{"formula": "Fe (at 2480 nm)", "source": "lab-measured", "reflectance [%]": 81.7}
{"formula": "MnOOH (manganite, visible light)", "source": "lab-measured", "reflectance [%]": 18}